composition & method & saturation moment per atom [μB] \\
\hline
Nd3Co3Ni10B2 (100 K) & experiment & 0.5 \\
Tb2Co7B3 (P6/mmm) & experiment & 0.883 \\
LuFe4B (in 1.8 T, 4.2 K) & experiment & 0.912 \\
GeNMn3 (T4 tetragonal, approximate, extrapolated to 0 K and infinite field, 0 K) & experiment & 0.158 \\